Experimental results

Experiments find that BeS (F-43m, sphalerite, 298 K) has a unit cell of a = 4.87 Å.
Experiment gives MoCo3 (P63/mmc, Ni3Sn type) a unit cell of a = 5.13 Å.
Experiment gives Nb3.16Ge (Pm-3n, film, A15, CVD film) a unit cell of a = 5.16 Å.
Experiments find that HgSe (zincblende, 298 K) has a unit cell of a = 6.08 Å.
Experiment gives CeSb (powder) a unit cell of a = 6.42 Å.
Experiment gives W0.62C0.38 (Fm-3m, NaCl type, quenched high-temperature phase, 38 mol% C) a unit cell of a = 4.22 Å.
Experiments find that SnFe3C (Pm-3m, cubic antiperovskite) has a unit cell of a = 3.87 Å.
Experiment gives Dy13Zn58 (P63mc, Gd13Zn58 type) a unit cell of a = 14.24 Å, c = 13.99 Å.
Experiment gives PFeCl8 ([PCl4][FeCl4], orthorhombic) a unit cell of a = 6.23 Å, b = 13.48 Å, c = 14.08 Å.
Experiment gives Tl2GeTe5 (P4/mbm, tetragonal) a unit cell of a = 8.24 Å, c = 14.92 Å.
Experiment gives HoBa2Cu3O7 (ceramic, unirradiated) a unit cell of a = 3.82 Å, b = 3.88 Å, c = 11.64 Å.
Experiment gives Ho (P63/mmc, hcp) a unit cell of a = 3.58 Å, c = 5.61 Å.
Experiment gives Nd2(MoO4)3 (La2(MoO4)3 type) a unit cell of a = 5.3 Å, c = 11.6 Å.
Experiment gives MoSi2 (tetragonal) a unit cell of a = 3.21 Å, c = 7.88 Å.
Experiments find that Ca(BO(OH)2)2 (vimsite) has a unit cell of a = 10.03 Å, b = 4.44 Å, c = 9.56 Å.
Experiment gives Cs7In3NbAs5 (triclinic) a unit cell of a = 8.81 Å, b = 9.66 Å, c = 14.75 Å.
Experiments find that Ni0.7Fe2.3O4 (Fd-3m, powder, spinel) has a unit cell of a = 8.35 Å.
Experiment gives Ni50.1Mn28.5Ga21.4 (polycrystal, 5M martensite, microwire after ordering anneal, 298 K) a unit cell of a = 4.22 Å, b = 5.57 Å, c = 20.96 Å.
Experiment gives Pr3Br(SiS4)2 a unit cell of a = 15.63 Å, b = 7.7 Å, c = 10.89 Å.
Experiments find that Al (powder, commercially pure) has a unit cell of a = 4.05 Å.
Experiments find that CdCl2 (R-3m, CdCl2 type) has a unit cell of c = 17.48 Å.
Experiments find that TmAlMnO4 (R-3m, (1,1)-type) has a unit cell of a = 3.46 Å, c = 24.91 Å.
Experiment gives CePO4 (monazite, P21/n setting) a unit cell of a = 6.78 Å, b = 7 Å, c = 6.44 Å.
Experiment gives ThGeO4 (I41/a, scheelite) a unit cell of a = 5.14 Å, c = 11.54 Å.